Reported measurements

Measurements on ZnSe (cubic) yield a spin-orbit splitting of the valence band of 0.424 eV.
Measurements on ZnGeP2 (300 K) yield a spin-orbit splitting of the valence band of 0.075 eV.
By experiment, one obtains for InP (low temperature) a spin-orbit splitting of the valence band of 0.11 eV.
Measurements on Ge (at k = 0) yield a spin-orbit splitting of the valence band of 0.3 eV.
Measurements on Ge (Fd-3m, diamond, 300 K) yield a spin-orbit splitting of the valence band of 0.3 eV.
By experiment, one obtains for ZnSiAs2 (I-42d, 300 K) a spin-orbit splitting of the valence band of 0.286 eV.
Measurements on HgSe (F-43m, zinc blende, 4.2 K) yield a spin-orbit splitting of the valence band of 0.383 eV.
Measurements on CsI yield a spin-orbit splitting of the valence band of 1.06 eV.
Measurements on CuGaSe2 (I-42d, 77 to 300 K) yield a spin-orbit splitting of the valence band of 0.231 eV.
By experiment, one obtains for Ge (83 K) a spin-orbit splitting of the valence band of 0.292 eV.
Measurements on ZnGeAs2 (300 K) yield a spin-orbit splitting of the valence band of 0.31 eV.
By experiment, one obtains for ZnS (F-43m, zincblende, 0 K) a spin-orbit splitting of the valence band of 0.07 eV.
By experiment, one obtains for CdTe a spin-orbit splitting of the valence band of 0.949 eV.
By experiment, one obtains for GaP (zinc blende) a spin-orbit splitting of the valence band of 0.1 eV.
By experiment, one obtains for CdSe (P63mc, wurtzite) a spin-orbit splitting of the valence band of 0.416 eV.
Measurements on CdSe (P63mc, wurtzite) yield a spin-orbit splitting of the valence band of 0.42 eV.
Measurements on AlSb (cubic, 4.2 K) yield a spin-orbit splitting of the valence band of 0.7 eV.
By experiment, one obtains for InSb (F-43m, zincblende, 4 K) a spin-orbit splitting of the valence band of 0.803 eV.
Measurements on Ge (300 K) yield a spin-orbit splitting of the valence band of 0.282 eV.
By experiment, one obtains for CdSiAs2 (I-42d, chalcopyrite, 300 K) a spin-orbit splitting of the valence band of 0.297 eV.
By experiment, one obtains for KF a spin-orbit splitting of the valence band of 0.05 eV.
Measurements on ZnTe (F-43m, zincblende, low temperature) yield a spin-orbit splitting of the valence band of 0.9 eV.
By experiment, one obtains for Cu2O (absolute value; inverted order, Γ7+ above Γ8+) a spin-orbit splitting of the valence band of 0.13 eV.
Measurements on HgTe (F-43m, zincblende) yield a spin-orbit splitting of the valence band of 0.93 eV.